Measured properties

- AgBr (bromargyrite): density (lab-measured) 6.4772 g/cm³
- CoSe (288 to 298 K): density (lab-measured) 7.65 g/cm³
- CoSi2 (Fm-3m, C1): density (lab-measured) 4.98 g/cm³
- Cs2O (hexagonal, 298 K): density (lab-measured) 4.65 g/cm³
- Mo (printed as specific gravity): density (lab-measured) 10.22 g/cm³
- (NH4)2PtCl4: density (lab-measured) 2.94 g/cm³
- LiI (Fm-3m, NaCl structure): density (lab-measured) 4.115 g/cm³
- Mg3Al2Si3O12 (Ia-3d, pyrope (garnet), 296 K): density (lab-measured) 3.564 g/cm³